{"formula": "KCl (for Cs, 843 to 1023 K)", "source": "measured", "diffusion prefactor D0 [cm²/s]": 0.7}
{"formula": "Ag (for Ag, 913 to 1228 K)", "source": "measured", "diffusion prefactor D0 [cm²/s]": 0.67}
{"formula": "Pu (polycrystal, ε, for Cu, 773 to 853 K)", "source": "measured", "diffusion prefactor D0 [cm²/s]": 0.001}
{"formula": "CdS (for Cu, 419 to 573 K)", "source": "measured", "diffusion prefactor D0 [cm²/s]": 0.0021}
{"formula": "Co81Fe15Ti4 (polycrystal, for Co, 1373 to 1473 K)", "source": "measured", "diffusion prefactor D0 [cm²/s]": 0.008}
{"formula": "LaNi5H6.5 (β, for H, 331 to 375 K)", "source": "measured", "diffusion prefactor D0 [cm²/s]": 0.14}
{"formula": "Si (for Bi)", "source": "measured", "diffusion prefactor D0 [cm²/s]": 1036}
{"formula": "Mo (for H)", "source": "measured", "diffusion prefactor D0 [cm²/s]": 0.001}
{"formula": "Mo (for Mo, 1873 to 2473 K)", "source": "measured", "diffusion prefactor D0 [cm²/s]": 0.38}
{"formula": "Ag (volume diffusion, for Ag)", "source": "measured", "diffusion prefactor D0 [cm²/s]": 0.72}
{"formula": "Fe (bcc, Arrhenius fit to two measured temperatures, for C, 773 to 1173 K)", "source": "measured", "diffusion prefactor D0 [cm²/s]": 0.0062}
{"formula": "Nb (bcc, Nb-95 tracer, for Nb, 1973 to 2603 K)", "source": "measured", "diffusion prefactor D0 [cm²/s]": 1.3}